Measured properties

formula & method & resistivity [μΩ cm] \\
\hline
Al (residual resistivity subtracted, 295 K) & experiment & 2.7 \\
Mo & experiment & 5.8 \\
Al (conductivity, ideal phonon-limited part, 300 K) & experiment & 2.74 \\
Cu0.480Ni0.520 (50 wt% Cu, 273 K) & experiment & 50.19 \\
Gd (P63/mmc, α, hcp, along c, 298 K) & experiment & 122 \\
Na (conductivity, 93 K) & experiment & 1 \\
Gd (along c, 298 K) & experiment & 122 \\
NbSi2 (along c, 293 K) & experiment & 22.01 \\
Sc (residual resistivity subtracted, 295 K) & experiment & 46.8 \\
Rb (electrical conductivity) & experiment & 12.81 \\
Sn (film, β, electrodeposited from fluoborate bath) & experiment & 11.4 \\
Fe (673 K) & experiment & 43 \\
Pu (polycrystal, α, average of several samples, low-temperature end of phase range, 298 K) & experiment & 150 \\
Ni0.87Fe0.08Mo0.05 (demagnetized state, 298 K) & experiment & 72 \\
Hf (80 K) & experiment & 6.75 \\
Al0.9957Cu0.0043 (polycrystal, 400 K) & experiment & 3.95 \\
YBa2Cu3O7 (film, oriented film; rho(295 K) minus rho(0), residual part subtracted, in the basal plane, 295 K) & experiment & 350 \\
Ag0.798Pd0.202 (polycrystal, 293 K) & experiment & 10.13 \\
Au (99.9% pure, 773.15 K) & experiment & 6.62 \\
Au0.558Pd0.442 (polycrystal, 350 K) & experiment & 19.1 \\
YBa2Cu3O7 (film, approximate, lowest reported, epitaxial on SrTiO3, in the basal plane, 300 K) & experiment & 300 \\
W (273 K) & experiment & 4.82 \\
Cu (electrical conductivity) & experiment & 1.75 \\
Au4Al (cubic) & experiment & 37.5 \\
Ir (soft (annealed), 293 K) & experiment & 4.6 \\
Li (given as conductivity) & experiment & 9.26 \\
Tb (298 K) & experiment & 115 \\
C (graphite, recrystallized pyrolytic graphite, type AB, along c, 298 K) & experiment & 20000 \\
VN (cubic (A1)) & experiment & 86 \\
Cu (298 K) & experiment & 1.758 \\
Th (fcc, 298 K) & experiment & 14 \\
IrO2 (film, polycrystalline, pulsed laser deposited at 440-550 C, mean value, 298 K) & experiment & 42 \\